Mn3.535Cr0.465N0.88375 (powder, perovskite type) by measurement -> unit cell a = 3.852 Å
Al(OH)3 (gibbsite) by measurement -> unit cell a = 8.62 Å, b = 5.06 Å, c = 9.7 Å
Na3PO4 (P-421c, powder, low-temperature) by measurement -> unit cell a = 10.808 Å, c = 6.818 Å
Cu0.64In0.36 (P63/mmc, η, NiAs type) by measurement -> unit cell a = 4.289 Å, c = 5.263 Å
Ag2SnSe3 (cubic, synthesized at 6.5 GPa and 1000 C) by measurement -> unit cell a = 5.64 Å
NaAlSi3O8 (albite, synthetic, grown at 700 C for 21 days, 1 kbar) by measurement -> unit cell a = 8.155 Å, b = 12.846 Å, c = 7.124 Å
Ca3Fe2(SiO4)3 (Ia-3d, andradite) by measurement -> unit cell a = 12.059 Å
Si3N4 (P31c, α) by measurement -> unit cell a = 7.754 Å, c = 5.622 Å
LiFePO4 (olivine) by measurement -> unit cell b = 6.008 Å
AuPb2BiTe2S3 (buckhornite, orthorhombic) by measurement -> unit cell b = 12.245 Å
CsZnErTe3 (orthorhombic, 153 K) by measurement -> unit cell a = 4.36 Å, b = 16.706 Å, c = 11.534 Å
CoGe (Ni3Sn4 type) by measurement -> unit cell a = 11.648 Å, b = 3.807 Å, c = 4.945 Å
La0.6Ca0.4MnO3 (perovskite, undistorted, single perovskite cell, 298 K) by measurement -> unit cell a = 3.849 Å
Ga8Sb7Te8Cl29 (monoclinic, 123 K) by measurement -> unit cell a = 18.136 Å, b = 10.584 Å, c = 36.852 Å
FeO(OH) (feroxyhyte (δ)) by measurement -> unit cell a = 2.93 Å, c = 4.6 Å
Li5Zn8Ga5(GeO4)9 (mixed spinel) by measurement -> unit cell a = 8.24 Å
Ti3O5 (β (monoclinic), 298 K) by measurement -> unit cell a = 9.828 Å
LaFeO3 (orthorhombic, Pbnm setting) by measurement -> unit cell a = 5.552 Å, b = 5.563 Å, c = 7.843 Å
Fe (γ, fcc, phase stable above 912 °C) by measurement -> unit cell a = 3.65 Å
SiC (P63mc, 6H, 300 K) by measurement -> unit cell a = 3.08 Å, c = 15.1 Å
LuB2 (hexagonal) by measurement -> unit cell a = 3.246 Å, c = 3.704 Å
BaCd11 (bc tetragonal) by measurement -> unit cell a = 12.02 Å, c = 7.74 Å
CsI (powder, 293 K) by measurement -> unit cell a = 4.567 Å
Pd (polycrystal, coarse-grained reference sample) by measurement -> unit cell a = 3.89 Å
WN0.50 (Fm-3m, B1 (NaCl)) by measurement -> unit cell a = 4.126 Å
SbTe4Ga2Cl7 (monoclinic) by measurement -> unit cell a = 7.148 Å, b = 18.854 Å, c = 12.87 Å
ThSi2 (P6/mmm, AlB2 type, low-temperature form) by measurement -> unit cell a = 4.136 Å, c = 4.126 Å
Ge (cubic) by measurement -> unit cell a = 5.657 Å
GdTl3 (Pm-3m, AuCu3 type) by measurement -> unit cell a = 4.696 Å
Al5(CO3)(OH)13(H2O)5 (scarbroite) by measurement -> unit cell a = 9.94 Å, b = 14.88 Å, c = 26.47 Å
Mg4Si6O15(OH)2(H2O)6 (sepiolite) by measurement -> unit cell a = 13.43 Å, b = 26.88 Å, c = 5.281 Å
In0.2Mo6Se6 (M2Mo6X6 type, hexagonal) by measurement -> unit cell a = 8.399 Å, c = 4.478 Å